{"formula": "Yb (P63/mmc, hcp, 296 K)", "source": "measured", "density [g/cm³]": 6.9}
{"formula": "Mg5(SiO4)2F2 (P21/c, chondrodite, synthetic, measured specific gravity)", "source": "measured", "density [g/cm³]": 3.2}